Measured properties

As measured, Co0.572Ga0.428 (polycrystal, for Co, 1193 to 1345 K) is found to have a diffusion prefactor D0 of 200 cm²/s. As measured, Pd (α, tritium; solubility converted from hydrogen data, for T, 473 to 873 K) is found to have a diffusion prefactor D0 of 0.0021 cm²/s. As measured, Pu (ε, chemical diffusion, 0.48-2.6 at% Ga, for Ga, 833 to 913 K) is found to have a diffusion prefactor D0 of 0.00053 cm²/s. As measured, Li (polycrystal, for Cd, 353 to 447 K) is found to have a diffusion prefactor D0 of 2.4 cm²/s. Ni (Arrhenius fit to measured D, for Cu, 1048 to 1323 K) was studied experimentally, and its diffusion prefactor D0 equals 0.25 cm²/s. As measured, Ni (Fm-3m, fcc, slightly curved Arrhenius plot, for Ni) is found to have a diffusion prefactor D0 of 1.9 cm²/s. Cu0.92Zn0.08 (for Zn, 1073 K) was studied experimentally, and its diffusion prefactor D0 equals 0.078 cm²/s. As measured, Th (Fm-3m, α (fcc), for O) is found to have a diffusion prefactor D0 of 0.013 cm²/s.